Measured properties

- ErRh4B4 (upper transition): superconducting temperature (experimental) 8.5 K
- LuBa2Cu3O7 (film, epitaxial on ZrO2(Y2O3), oxygen content 7-delta, highest achieved): superconducting temperature (experimental) 87 K
- La1.924Sr0.076CuO4 (polycrystal): superconducting temperature (experimental) 25 K
- CePt3Si (approximate, within antiferromagnetic state): superconducting temperature (experimental) 0.5 K
- Pb2SrLaCu2O6 (nominal oxygen content): superconducting temperature (experimental) 33 K
- B4Rh4Th (CeCo4B4 type (tP18)): superconducting temperature (experimental) 4.3 K
- Pr0.5Pt4Ge12 (polycrystal): superconducting temperature (experimental) 7.7 K
- Nb0.1Mo0.9 (Im-3m, bcc): superconducting temperature (experimental) 0.3 K
- LaO0.9F0.2FeAs (approximate value): superconducting temperature (experimental) 28 K
- Cr3Ru (Pm-3n, A15, highest reported, composition may deviate from 3:1): superconducting temperature (experimental) 3.4 K
- HgBa2CuO4 (Hg-1201, maximum, optimal doping): superconducting temperature (experimental) 98 K
- Ba0.58K0.42BiO3 (Pm-3m, cubic perovskite, average composition by ICP; crystal has domains of differing x): superconducting temperature (experimental) 25 K